Measured properties

formula, source, density [g/cm³]
"FeSiO3 (orthoferrosilite, specific gravity of mineral)", measured, 3.9